Reported measurements

| formula | unit cell, experimental |
|---|---|
| FeSb2 (marcasite type) | a = 5.819 Å, b = 6.52 Å, c = 3.189 Å |
| Mg0.98Al0.02 (P63/mmc, hcp (A3)) | a = 3.21 Å, c = 5.21 Å |
| NH4FeBP2O8(OH) (monoclinic) | a = 9.37 Å |
| RbScO2 (P-6m2, powder, β) | a = 3.25 Å, c = 12.8 Å |
| GeSb4Te7 (90 K) | a = 4.236 Å, c = 23.761 Å |
| Cs2PoBr6 (face-centered cubic) | a = 10.99 Å |
| Sr2.63La0.37Ge0.63Sb2.37Se8 (orthorhombic) | c = 28.812 Å |
| Ga3Pt5 (Ga3Pt5 type) | a = 8.047 Å, b = 3.956 Å, c = 7.455 Å |
| PbSO3 (scotlandite, monoclinic, alternative cell setting) | a = 6.72 Å, b = 5.34 Å, c = 4.51 Å |
| CuAlSnS4 (Fd-3m, spinel) | a = 10.24 Å |
| H2O (ice Ic, 110 K) | a = 6.35 Å |
| KMgFeSi4O10(OH)2 (celadonite-1M, 298 K) | a = 5.21 Å, b = 9.02 Å, c = 10.27 Å |
| ThB6 (Pm-3m, CaB6 type, 1901 K) | a = 4.168 Å |
| Mg7Si8O22(OH)2 (anthophyllite (orthoamphibole)) | a = 18.6 Å, b = 18 Å, c = 5.3 Å |
| WC0.41 (P-3m1, β''-W2C (α-W2C), C6 anti-CdI2 type) | a = 2.985 Å, c = 4.717 Å |
| Li3B11O18 (P21/c setting, 293 K) | a = 17.761 Å, b = 7.774 Å, c = 9.673 Å |
| N2 (cubic, molecular centres on fcc lattice, 20 K) | a = 5.67 Å |
| FeO (wüstite, stoichiometric, made at high pressure) | a = 4.323 Å |
| (NH4)6P6O18(NH4Br)(H2O) | a = 6.678 Å, b = 10.11 Å, c = 19.3 Å |
| K2Ta2O3F6 | a = 10.212 Å, b = 5.581 Å, c = 14.499 Å |
| K2Ca5(SO4)6(H2O) (görgeyite) | a = 17.47 Å, b = 6.83 Å, c = 18.22 Å |
| RhV3 (Pm-3n, A15) | a = 4.767 Å |
| Cu0.836Be0.164 (Fm-3m, fcc (A1), solid solution limit) | a = 3.573 Å |
| K2HgNi(NO2)6 (J2_1 or related cubic structure) | a = 10.31 Å |